According to lab measurements, RbH2AsO4 (tetragonal) has an elastic constant C44 of 10.4 GPa. According to lab measurements, In (tetragonal, adiabatic, 298 K) has an elastic constant C44 of 6.5 GPa.